Measured properties

Q: What refractive index has been measured for BaB2O4 (at 1060 nm, β, along c)?
A: 1.5.

Q: What refractive index has been measured for GaP (at 700 nm, average of ten prisms, undoped to 1e18 cm-3 doped, 297.65 K)?
A: 3.2.

Q: What refractive index has been measured for LiNbO3 (at 579 nm, 5 mol% MgO-doped, Li/Nb = 0.97, along c)?
A: 2.2.

Task: give the experimental result for TiO2 (P42/mnm, at 4300 nm, rutile, in the basal plane).
Answer: refractive index 2.3

Task: give the experimental result for NH4H2PO4 (at 546 nm, paraelectric, point group -42m, along c).
Answer: refractive index 1.5

Task: give the experimental result for LiAlSi4O10 (at 589 nm, petalite, middle principal value, 298 K).
Answer: refractive index 1.5

Q: What refractive index has been measured for Si (Fd-3m, at 248 nm, diamond cubic)?
A: 1.6.

Q: What refractive index has been measured for K0.7Na1.1Ca1.6Mg0.2(AlO2)5(SiO2)19(H2O)12.7 (at 589 nm, dachiardite, greatest principal value)?
A: 1.5.

Task: give the experimental result for Fe2(SO4)2(OH)2(H2O)7 (at 589 nm, hohmannite, Chuquicamata sample, greatest principal value).
Answer: refractive index 1.7

Q: What refractive index has been measured for Na2HPO3(H2O)5 (at 589 nm, middle principal value)?
A: 1.4.

Q: What refractive index has been measured for Na3AsO4(H2O)12 (at 589 nm, trigonal, in the basal plane)?
A: 1.5.

Task: give the experimental result for SiO2 (quartz, white light).
Answer: refractive index 1.5

Task: give the experimental result for Ca(UO2)2(PO4)2(H2O)8 (at 589 nm, autunite, natural mineral, water content may vary, greatest principal value).
Answer: refractive index 1.6

Task: give the experimental result for MgSO4(H2O)5 (P-1, at 589 nm, pentahydrite, least principal value).
Answer: refractive index 1.5

Q: What refractive index has been measured for SiC (at 193 nm, 298 K)?
A: 4.

Q: What refractive index has been measured for CaMoO4 (I41/a, at 667 nm, powellite, artificial, along c)?
A: 2.

Q: What refractive index has been measured for AgGaS2 (at 1600 nm, along c)?
A: 2.4.

Q: What refractive index has been measured for Co(ClO4)2(H2O)6 (at 589 nm, single value listed)?
A: 1.5.

Task: give the experimental result for LaCl3 (Ce-doped).
Answer: refractive index 2

Task: give the experimental result for EuS (at 589 nm).
Answer: refractive index 2.4

Task: give the experimental result for KNbO3 (at 633 nm, orthorhombic mm2, n1, middle principal value).
Answer: refractive index 2.3

Task: give the experimental result for Mg(UO2)2(PO4)2(H2O)8 (at 589 nm, Mg-autunite, in the basal plane).
Answer: refractive index 1.6

Task: give the experimental result for Ca4Si7O18(H2O)3 (at 589 nm, centrallasite, single listed index).
Answer: refractive index 1.5

Q: What refractive index has been measured for Na2B4O7(H2O)10 (at 589 nm, borax)?
A: 1.5.